composition & method & unit cell \\
\hline
CoTe (P63/mmc, NiAs type) & experiment & a = 3.89 Å, c = 5.36 Å \\
CuCl2 (monoclinic, 298 K) & experiment & b = 3.3 Å \\
MoFe (P42/mnm, σ (D8b)) & experiment & a = 9.207 Å, c = 4.822 Å \\
PrFeO3 (orthorhombic, Pbnm setting) & experiment & a = 5.482 Å, b = 5.578 Å, c = 7.786 Å \\
Ni2SiO4 (olivine) & experiment & a = 4.727 Å, b = 10.121 Å, c = 5.915 Å \\
Br (Cl type, oC8, solid Br2) & experiment & a = 6.68 Å, b = 4.49 Å, c = 8.74 Å \\
ZnMn2O4 (tetragonally distorted spinel, face-centred pseudo-cubic cell, 298 K) & experiment & a = 8.092 Å \\
EuOBr (P4/nmm, PbFCl type) & experiment & a = 3.924 Å \\
Cu2CdGeS4 (orthorhombic) & experiment & c = 6.312 Å \\
K2CrO4 (orthorhombic) & experiment & a = 5.92 Å, b = 10.4 Å, c = 7.61 Å \\
CaZrO3 (perovskite, pseudocubic cell) & experiment & a = 4.02 Å \\
Cu(H2O)2B2P2O8(OH)2 (193 K) & experiment & a = 13.487 Å, b = 8.331 Å, c = 7.827 Å \\
DyCoGa (TiNiSi type) & experiment & a = 7.037 Å, b = 4.398 Å, c = 6.981 Å \\
MoC (Fm-3m, 298 K) & experiment & a = 4.273 Å \\
Ba0.65K0.35BiO2.875 (polycrystal, cubic perovskite) & experiment & a = 4.301 Å \\
Si (FCC lattice) & experiment & a = 5.431 Å \\
Pu5Ru3 (I4/mcm, W5Si3 type) & experiment & a = 10.745 Å, c = 5.719 Å \\
ZnGa2Te4 (tetragonal) & experiment & a = 5.939 Å, c = 11.89 Å \\
NaHg (α, orthorhombic, distorted CsCl) & experiment & a = 7.184 Å, b = 10.784 Å, c = 5.198 Å \\
Mn0.9Zn0.1Fe2O4 (Fd-3m, spinel) & experiment & a = 8.514 Å \\
Ag2In2SiS6 (monoclinic) & experiment & c = 12.117 Å \\
K2TaF7 (orthorhombic cell) & experiment & a = 5.85 Å, b = 12.67 Å \\
La (Im-3m, bcc, 1160 K) & experiment & a = 4.256 Å \\
Pt (cF4) & experiment & a = 3.924 Å \\